Ho2S3 (Sb2S3 type) by measurement -> unit cell a = 10.57 Å, b = 3.848 Å, c = 10.4 Å